Laboratory data

When Pd2Si (at 193.7 nm, hexagonal, in the basal plane) is measured, the refractive index is 1.1.
Researchers measured Na4Fe(CN)6(H2O)10 (at 589 nm, middle principal value) and found that its refractive index is 1.5.
Researchers measured Al2SiO5 (at 589 nm, kyanite, anisotropic crystal) and found that its refractive index is 1.7.
Researchers measured Fe0.8Mg0.2Al2(PO4)2(OH)2 (P21/c, at 589 nm, scorzalite, greatest principal value) and found that its refractive index is 1.7.
Researchers measured CaSi2Al2O8(H2O)4 (at 589 nm, gismondite, middle principal value) and found that its refractive index is 1.5.
When TiO2 (white pigment) is measured, the refractive index is 2.5.
Researchers measured C (Fd-3m, diamond, visible light, 298 K) and found that its refractive index is 2.4.
Researchers measured ZrO2 (film, at 2500 nm, indicative, varies with preparation) and found that its refractive index is 2.
Researchers measured PbO (Pca21, at 671 nm, massicot, orthorhombic, middle principal value) and found that its refractive index is 2.6.
Researchers measured YAlO3 (Nd-doped, along c) and found that its refractive index is 1.9.
When ZnSe (at 280 nm) is measured, the refractive index is 3.6.
When MgO (at 3500 nm) is measured, the refractive index is 1.7.
Researchers measured Si3N4 (amorphous, film, at 633 nm) and found that its refractive index is 2.
Researchers measured Al(OH)3 (at 589 nm, gibbsite, average for natural mineral, middle principal value) and found that its refractive index is 1.6.
Researchers measured KAlSi3O8 (at 589 nm, feldspar) and found that its refractive index is 1.5.
Researchers measured InP (at 775 nm) and found that its refractive index is 3.5.